Reported measurements

By experiment, one obtains for KH2PO4 (133 K) a piezoelectric coefficient e36 of 1.6 C/m².